Task: give the experimental result for K2O2 (approximate).
Answer: melting point 490 °C

Q: What melting point has been measured for Na2S(H2O)5.5?
A: 98 °C.

Q: What melting point has been measured for Bi2O3 (orthorhombic, yellow form)?
A: 825 °C.

Task: give the experimental result for Au (bulk).
Answer: melting point 1063 °C

Task: give the experimental result for Li2HfF6 (incongruent).
Answer: melting point 605 °C

Q: What melting point has been measured for Ni (99.99% purity)?
A: 1454 °C.

Q: What melting point has been measured for Pb7Sb8S19 (incongruent)?
A: 603 °C.

Task: give the experimental result for Sm2O3.
Answer: melting point 2345 °C